Values from experiment

compound, source, Curie temperature [K]
"La0.7Ca0.165Sr0.135MnO3 (rhombohedral, orthorhombic and rhombohedral phases coexist in sample)", experimental, 320
"Ir1.07Mn1.07Sn0.86 (F-43m, C1_b half-Heusler)", experimental, 265
Ni, experimental, 629
Ni2MnGa0.975Fe0.025, experimental, 383
Pr2Co7Fe10, experimental, 961
"CeAuGe (P63mc, NdPdSb type)", experimental, 11
Sm0.4Eu0.2Sr0.4MnO3, experimental, 90
"Er0.86Gd0.14Al2 (Fd-3m, MgCu2 type, approximate; zero-field heat capacity anomaly is broad, 15 to 30 K)", experimental, 40
(Sm0.75Zr0.25)(Fe0.7Co0.3)10N, experimental, 773
"Co(Fe(CN)6)0.67(H2O)4 (powder, face-centered cubic Prussian blue type, ferrimagnetic ordering)", experimental, 16
"CuCr2S4 (Fd-3m, spinel)", experimental, 377
"MnFe2O4 (spinel, ferrimagnetic ordering, listed as Néel temperature)", experimental, 550